Reported measurements

formula, source, density [g/cm³]
Pu2C3 (cubic), experimental, 13
K2SnO3(H2O)3 (trigonal), experimental, 3.2
Ge (1153 K), experimental, 5.3
Tm (hcp), experimental, 9.3
"PuBe13 (Fm-3c, NaZn13 type)", experimental, 4.3
"Au (polycrystal, cast, 293 K)", experimental, 19
"Ca3Al2(SiO4)3 (grossular garnet, 1000 K)", experimental, 3.5
LiNaZrSi6O15 (zektzerite), experimental, 2.8
"Tl2Ba2CaCu2O8 (2212, theoretical density of ideal crystal)", experimental, 7.5
Na12Mg7(SO4)13(H2O)15 (loeweite), experimental, 2.4
"Cd2P2Se6 (rhombohedral, experimental)", experimental, 5.1
CsI (Na-doped or Tl-doped scintillator), experimental, 4.5